Values from experiment

Measurements on Si ((100) face, n-type, epitaxial NiSi2, with NiSi2) yield a Schottky barrier for electrons of 0.48 eV.
Measurements on Si (with Mo, 300 K) yield a Schottky barrier for electrons of 0.68 eV.
Measurements on SiC (P63mc, 4H, C-face, hydrogen-terminated before metallization, with Ti) yield a Schottky barrier for electrons of 1.3 eV.
By experiment, one obtains for SiC (P63mc, film, 4H, n-type epilayer, unannealed Ni/Ti/Al triple-layer contact, ideality factor 1.13, with Ni, I-V, 298 K) a Schottky barrier for electrons of 1.47 eV.
Measurements on SiC (P63mc, (0001) face, 4H, annealed at 500 C, with Ti0.58W0.42) yield a Schottky barrier for electrons of 1.18 eV.
By experiment, one obtains for GaP (with Al, 300 K) a Schottky barrier for electrons of 1.07 eV.
Measurements on SiC (P63mc, 6H, n-type, terraced surface, with Ag) yield a Schottky barrier for electrons of 1.45 eV.
Measurements on GaAs (2e+17 carriers per cm³, n-type, with In) yield a Schottky barrier for electrons of 0.72 eV.
By experiment, one obtains for GaAs (approximate, after 250 C anneal, with Al) a Schottky barrier for electrons of 0.9 eV.
By experiment, one obtains for Si (n-type, highest reported value, with Mg, 300 K) a Schottky barrier for electrons of 0.6 eV.
By experiment, one obtains for Si (n-type, approximate typical value, with Al) a Schottky barrier for electrons of 0.69 eV.
By experiment, one obtains for TiO2 (P42/mnm, rutile, n-type, in hydrogen atmosphere, with Rh) a Schottky barrier for electrons of 0 eV.
Measurements on GaN (n-type, polycrystalline silicide contact, with PtSi) yield a Schottky barrier for electrons of 0.87 eV.
By experiment, one obtains for SiC (P63mc, 6H, n-type, annealed at 900 C, ideality 1.36, with Re) a Schottky barrier for electrons of 0.76 eV.
Measurements on GaAs (contact annealed at 500-550 C, reacted to Ti-As and Ti-Ga intermetallics, with Ti) yield a Schottky barrier for electrons of 0.8 eV.
Measurements on Si (n-type Si, with CrSi2) yield a Schottky barrier for electrons of 0.57 eV.
Measurements on GaAs ((110) face, n-type, clean UHV-cleaved surface, unannealed, with Au, C-V) yield a Schottky barrier for electrons of 1 eV.
Measurements on Ge (n-type; average where reported values spread, with Pb, 300 K) yield a Schottky barrier for electrons of 0.38 eV.
Measurements on Al0.27Ga0.73N (film, Mo/Au contact annealed at 400 C, on AlGaN/GaN heterostructure, with Mo, 298 to 398 K) yield a Schottky barrier for electrons of 0.87 eV.
Measurements on InP ((110) face, UHV-cleaved, no interlayer, with Au) yield a Schottky barrier for electrons of 0.5 eV.
By experiment, one obtains for GaAs ((001) face, laterally homogeneous contact, image-force corrected, with Pt) a Schottky barrier for electrons of 1.03 eV.
Measurements on Si (n-type, with Cu) yield a Schottky barrier for electrons of 0.6 eV.
By experiment, one obtains for ZnSe (vacuum cleaved, with Pt, 300 K) a Schottky barrier for electrons of 1.4 eV.
By experiment, one obtains for SiC (P63mc, (0001) face, 4H, n-type, Si face, with Ni, 300 K) a Schottky barrier for electrons of 1.59 eV.